Yb is a metal (E_g = 0 eV). The band gap in YbTe amounts to 1.8 eV.